## NiFe2O4 (Fd-3m, spinel, low temperature)
Lab-measured results
saturation moment per atom: 0.33 μB

## NdCo12B6 (R-3m, at 5 T, 5 K)
Lab-measured results
saturation moment per atom: 0.4 μB

## TbFe10Cr2 (I4/mmm, ThMn12 type, 77 K)
Lab-measured results
saturation moment per atom: 0.71 μB

## Sm3Co11B4 (P6/mmm)
Lab-measured results
saturation moment per atom: 0.36 μB

## CrO2
Lab-measured results
saturation moment per atom: 0.68 μB

## Fe2N (Pbcn, ζ)
Lab-measured results
saturation moment per atom: 0.033 μB

## Gd (polycrystal, 4.2 K)
Lab-measured results
saturation moment per atom: 7.6 μB

## MnFe1.75Cr0.25O4 (spinel)
Lab-measured results
saturation moment per atom: 0.47 μB

## Fe2CrGa (Fm-3m, L2_1)
Lab-measured results
saturation moment per atom: 0.65 μB

## MnNiSi0.6Ge0.4 (at 20 kOe, 300 K)
Lab-measured results
saturation moment per atom: 0.84 μB

## Pr2Ni7
Lab-measured results
saturation moment per atom: 0.48 μB

## Ni2Mn1.38In0.62 (at 5 T, martensitic state, 5 K)
Lab-measured results
saturation moment per atom: 1 μB

## Fe0.96Ir0.04 (0 K)
Lab-measured results
saturation moment per atom: 2.2 μB

## CuCr1.4Ti0.6S4 (Fd-3m, spinel, 4.5 K)
Lab-measured results
saturation moment per atom: 0.46 μB

## Mn3InN (perovskite, ferromagnetic, per Mn atom)
Lab-measured results
saturation moment per atom: 0.62 μB

## Co0.9724Rh0.0276 (Fm-3m, fcc, extrapolated to 0 K, 0 K)
Lab-measured results
saturation moment per atom: 1.7 μB

## SrRuO3 (film, compressively strained epitaxial film, approximate)
Lab-measured results
saturation moment per atom: 0.4 μB

## Y3Fe5O12 (0 K)
Lab-measured results
saturation moment per atom: 0.25 μB

## Ni50Mn25Ga20Fe5 (martensite, at 9 T, nominal composition, 10 K)
Lab-measured results
saturation moment per atom: 0.79 μB

## Y3Co11B4 (P6/mmm, Ce3Co11B4 type, mean moment per Co atom, 4.2 K)
Lab-measured results
saturation moment per atom: 0.24 μB

## Mn3.352Cr0.648N0.838 (powder, perovskite type)
Lab-measured results
saturation moment per atom: 0.1 μB

## Y3Fe5O12 (Ia-3d, garnet, approximate value)
Lab-measured results
saturation moment per atom: 0.25 μB

## La0.7Sr0.2Na0.1MnO3 (spontaneous magnetisation at low temperature)
Lab-measured results
saturation moment per atom: 0.7 μB

## CrO2 (0 K)
Lab-measured results
saturation moment per atom: 0.69 μB

## GdAl2 (4.2 K)
Lab-measured results
saturation moment per atom: 2.4 μB

## CuFe2O4 (slow-cooled, 0 K)
Lab-measured results
saturation moment per atom: 0.19 μB

## ZrZn1.9 (ground-state spontaneous moment, per formula unit)
Lab-measured results
saturation moment per atom: 0.055 μB

## GdFe11Ti (I4/mmm, ThMn12 type, 293 K)
Lab-measured results
saturation moment per atom: 0.96 μB

## Nd(Co0.45Fe0.55)9Si2 (I41/amd, polycrystal, BaCd11-derived tetragonal, 4.2 K)
Lab-measured results
saturation moment per atom: 1.4 μB

## Fe (cubic, low temperature)
Lab-measured results
saturation moment per atom: 2.2 μB

## GdFe11Ti (I4/mmm, ThMn12 type, 4.2 K)
Lab-measured results
saturation moment per atom: 0.96 μB

## Cr1.040Fe1.960O4 (Fd-3m, spinel, 10 K)
Lab-measured results
saturation moment per atom: 0.24 μB